- Er4C2I6 (293 K): unit cell (experimental) a = 13.547 Å, b = 14.211 Å, c = 8.549 Å
- NiFe2O4: unit cell (experimental) a = 8.339 Å
- LiCo0.5Mn1.5O4 (spinel, superstructure on octahedral sites): unit cell (experimental) a = 8.16 Å
- ScSb (Fm-3m, NaCl type): unit cell (experimental) a = 5.852 Å
- Nb0.766Al0.234 (Pm-3n, A15, Al content inferred from lattice parameter): unit cell (experimental) a = 5.185 Å
- EuNiGe2 (CeNiSi2 type): unit cell (experimental) a = 4.244 Å, b = 16.91 Å, c = 4.228 Å
- CuAl2 (I4/mcm, C16): unit cell (experimental) a = 6.05 Å
- C (graphite, hP4, 298 K): unit cell (experimental) a = 2.461 Å, c = 6.709 Å